Values from experiment

## Co (polycrystal, ferromagnetic region, for Ni, 1045 to 1321 K)
Measured results
activation energy of diffusion: 269 kJ/mol

## Al (for Fe, 723 to 924 K)
Measured results
activation energy of diffusion: 221 kJ/mol

## In (I4/mmm, body-centered tetragonal, self-diffusion, for In)
Measured results
activation energy of diffusion: 75 kJ/mol

## Ge (for O, 900 to 1200 K)
Measured results
activation energy of diffusion: 195 kJ/mol

## Ti (polycrystal, β, second term (Q2) of two-exponential fit, for Co, 1183 to 1923 K)
Measured results
activation energy of diffusion: 128 kJ/mol

## Fe (Fm-3m, γ, for W)
Measured results
activation energy of diffusion: 262 kJ/mol

## Fe (Im-3m, α (bcc), for W)
Measured results
activation energy of diffusion: 293 kJ/mol

## Ti (beta, second of two exponential terms, for P, 1218 to 1873 K)
Measured results
activation energy of diffusion: 237 kJ/mol

## Ag (for In, 773 to 1173 K)
Measured results
activation energy of diffusion: 171 kJ/mol

## Fe (δ, for Co, 1669 to 1775 K)
Measured results
activation energy of diffusion: 256 kJ/mol

## WC0.98 (for W, 2403 to 2573 K)
Measured results
activation energy of diffusion: 579 kJ/mol

## Ti (polycrystal, β, first term (Q1) of two-exponential fit, for Mo, 1173 to 1923 K)
Measured results
activation energy of diffusion: 306 kJ/mol

## Cd (hexagonal, for Cd, along c)
Measured results
activation energy of diffusion: 78 kJ/mol

## Fe (Im-3m, α, average of literature values, for O)
Measured results
activation energy of diffusion: 96 kJ/mol

## Sb (rhombohedral, self-diffusion, for Sb, in the basal plane)
Measured results
activation energy of diffusion: 149 kJ/mol

## Y (for Y, along c, 1173 to 1573 K)
Measured results
activation energy of diffusion: 252 kJ/mol

## Nb (for Y, 1473 to 1873 K)
Measured results
activation energy of diffusion: 233 kJ/mol

## Fe (Im-3m, α, interstitial solute, for H)
Measured results
activation energy of diffusion: 8.2 kJ/mol

## Fe (γ, for Ti, 1348 to 1498 K)
Measured results
activation energy of diffusion: 251 kJ/mol

## Ti (alpha, for P, along c, 973 to 1123 K)
Measured results
activation energy of diffusion: 172 kJ/mol

## La (polycrystal, γ, for Ce, 1139 to 1170 K)
Measured results
activation energy of diffusion: 105 kJ/mol

## Cu (lattice diffusion, for Cu)
Measured results
activation energy of diffusion: 197 kJ/mol

## Ag (for Ag, 1038 to 1218 K)
Measured results
activation energy of diffusion: 182 kJ/mol

## Cu (for Fe, 989 to 1329 K)
Measured results
activation energy of diffusion: 213 kJ/mol